[lab-measured] GaSb (extrapolated intrinsic absorption edge, infrared absorption, 4.2 K): optical gap = 0.8 eV
[lab-measured] Li2Co(WO4)2 (P-1, powder, UV-visible spectroscopy): optical gap = 2.69 eV
[lab-measured] Hf0.63Zr0.37O2 (film, monoclinic): optical gap = 5.7 eV
[lab-measured] Sb2S3 (film, orthorhombic, N2 plasma treated 70 min, nanocrystalline, direct-transition plot, Tauc plot): optical gap = 1.73 eV
[lab-measured] Ga2O3 (film, direct, MOCVD film about 130 nm thick on Si, ellipsometry): optical gap = 5.1 eV
[lab-measured] Ag2In2GeS6 (200 K): optical gap = 2.0 eV
[lab-measured] Zn3As2 (tetragonal, p-type, optical absorption, 297 K): optical gap = 0.93 eV
[lab-measured] CaV2O4 (polycrystal, calcium ferrite type, onset of interband excitation, spectra at 8 K and 300 K, optical conductivity): optical gap = 0.07 eV
[lab-measured] ZrO2 (film, orthorhombic, sputtered, annealed in air at 1073 K): optical gap = 5.92 eV
[lab-measured] InN (approximate, from more recent experiments): optical gap = 0.7 eV
[lab-measured] Bi2S3 (film, SILAR-grown film, 3-4 nm grains): optical gap = 1.78 eV
[lab-measured] LiNbO3 (approximate one-photon absorption edge): optical gap = 4.0 eV
[lab-measured] TiO2 (powder, anatase, direct allowed Tauc analysis; undoped powder, diffuse reflectance): optical gap = 3.2 eV
[lab-measured] ZnO (film, 1.1e+21 carriers per cm³, n-type, Ga-doped, 1 at.% Ga in sputtering target, Tauc plot, 298 K): optical gap = 3.55 eV
[lab-measured] SiC (P63mc, 2H, excitonic energy gap, optical absorption, 4 K): optical gap = 3.33 eV
[lab-measured] Bi2Te3 (p-type, optical transmission and reflection): optical gap = 0.14 eV